Task: give the experimental result for Er (298 K).
Answer: longitudinal speed of sound 3.08 km/s

Task: give the experimental result for Te (class 32, along [100]).
Answer: longitudinal speed of sound 2.2 km/s

Q: What longitudinal speed of sound has been measured for Fe2.43Mg0.42Ca0.12Mn0.03Al2Si3O12 (Ia-3d, garnet, along [110])?
A: 8.51 km/s.

Task: give the experimental result for Pt.
Answer: longitudinal speed of sound 4.08 km/s

Q: What longitudinal speed of sound has been measured for C (Fd-3m, diamond, derived from measured elastic constants)?
A: 18.21 km/s.

Task: give the experimental result for Mg2SiO4 (Pnma, polycrystal, α (olivine), 298 K).
Answer: longitudinal speed of sound 8.51 km/s

Q: What longitudinal speed of sound has been measured for HgTe (298 K)?
A: 2.76 km/s.

Q: What longitudinal speed of sound has been measured for Si (from measured elastic constants, along [001])?
A: 8.4 km/s.

Task: give the experimental result for KF (Fm-3m, rock salt, Hill average of single-crystal constants, 298 K).
Answer: longitudinal speed of sound 4.651 km/s

Q: What longitudinal speed of sound has been measured for Cr2FeO4 (298 K)?
A: 8.65 km/s.

Q: What longitudinal speed of sound has been measured for Al (along [111], 293 K)?
A: 6.53 km/s.

Q: What longitudinal speed of sound has been measured for (Mg0.48Fe0.52)2SiO4 (hortonolite)?
A: 7.21 km/s.